When ZnO (298 K) is measured, the density is 5.67 g/cm³.
Researchers measured Al2O3 (corundum, colourless sapphire gemstone) and found that its density is 4 g/cm³.
Researchers measured Ir0.25Pt0.75 and found that its density is 21.7 g/cm³.
When NaAlSi2O6 (jadeite, specific gravity of mineral) is measured, the density is 3.4 g/cm³.